Values from experiment

[experimental] Pb9Sb22S42 (zinkenite, hexagonal): density = 5.28 g/cm³
[experimental] Na2Al2B2O7 (P-31c, powder, trigonal, calculated from X-ray cell): density = 2.532 g/cm³
[experimental] CoSe2 (Pa-3, 300 K): density = 7.1618 g/cm³
[experimental] Ca(VO)(Si4O10)(H2O)4 (Pnma, cavansite, calculated from X-ray cell): density = 2.33 g/cm³